Values from experiment

Q: What band gap has been measured for Mg0.15Zn0.85O (P63mc, film, wurtzite)?
A: 3.56 eV.

Task: give the experimental result for CdSe (direct).
Answer: band gap 1.72 eV